Experimental results

Gd3Zn11 (La3Al11 type) by measurement -> unit cell a = 4.423 Å, b = 13.063 Å, c = 8.842 Å
YbHCl (P4/nmm, PbFCl type (matlockite)) by measurement -> unit cell a = 3.856 Å, c = 6.806 Å
Ca10(PO4)6(OH)1.9F0.1 (P63/m, apatite) by measurement -> unit cell a = 9.418 Å
CaSn(BO3)2 (R-3, powder, nordenskiöldine, dolomite type) by measurement -> unit cell a = 4.862 Å, c = 15.95 Å
CsCl (Fm-3m, rock-salt, high-temperature phase, above 445 C) by measurement -> unit cell a = 7.1 Å
RuAs2 (loellingite, 298 K) by measurement -> unit cell c = 2.969 Å
LiAl0.7Co0.3O2 (R-3m, powder, layered α-NaFeO2 type, annealed at 800 °C) by measurement -> unit cell c = 14.166 Å
Cu0.5Ni1.5SnS4 by measurement -> unit cell a = 10.3 Å